Reported measurements

Experiments find that HfNbTaTiV (bcc) has a superconducting temperature of 4.37 K.

Experiment gives FeSe (polycrystal, α, approximate; sample contains Fe7Se8 impurity) a superconducting temperature of 7 K.

Experiments find that Ag0.225Sn0.225Pb0.225Bi0.225In0.1Te (Fm-3m, NaCl type) has a superconducting temperature of 2 K.

Experiment gives Nb0.55Ti0.45 a superconducting temperature of 9.4 K.

Experiment gives V3Ga (A-15) a superconducting temperature of 16.8 K.

Experiment gives Bi2Sr2Ca2Cu3O10 (Fmmm, highest Tc, O10+delta) a superconducting temperature of 110 K.

Experiments find that Tl2Ba2Ca2Cu3O10 (Tl2223) has a superconducting temperature of 122 K.

Experiment gives NaFe0.975Co0.025As (approximate, maximum of the doping series) a superconducting temperature of 20 K.

Experiment gives Ti0.525Hf0.075Nb0.40 (polycrystal, cold-rolled 80%) a superconducting temperature of 8.5 K.

Experiments find that NbH0.33 (body-centred cubic) has a superconducting temperature of 7.28 K.

Experiments find that C1.55W0.1Y0.9 (highest reported) has a superconducting temperature of 14.8 K.

Experiment gives TaC0.848 a superconducting temperature of 2.04 K.

Experiment gives Rb3C60 (fcc) a superconducting temperature of 29.4 K.

Experiments find that Bi1.9Pb0.1Sr2CaCu2O8.130 (ceramic, tetragonal, onset, sintered in N2) has a superconducting temperature of 84 K.

Experiments find that YbGa1.1Si0.9 (P6/mmm, AlB2 type) has a superconducting temperature of 2.4 K.

Experiment gives Ti (α (hexagonal)) a superconducting temperature of 0.37 K.

Experiments find that Ta has a superconducting temperature of 4.39 K.

Experiments find that GdBa2Cu3O7 (orthorhombic, oxygen content 7-x) has a superconducting temperature of 90.9 K.

Experiments find that LaO0.89F0.11FeAs (ZrCuSiAs type, optimum doping) has a superconducting temperature of 26 K.

Experiment gives RuSr2Gd0.5Eu0.5Cu2O8 (polycrystal) a superconducting temperature of 41 K.

Experiment gives Y0.8Pr0.2Ba2Cu3O7 (approximate, oxygen content 7-delta) a superconducting temperature of 60 K.

Experiment gives V3Si (Pm-3n, A15, neutron scattering sample) a superconducting temperature of 16.7 K.

Experiment gives Tb2Mo3Si4 (approximate) a superconducting temperature of 0.8 K.

Experiment gives Nb3Rh0.3Au0.7 (Pm-3n, Cr3Si type) a superconducting temperature of 9.5 K.